Experimental results

Experiments find that TiC (film, highest value, magnetron sputtered) has a Vickers hardness of 2900 kgf/mm².

Experiment gives Cr3C2 (microhardness) a Vickers hardness of 2150 kgf/mm².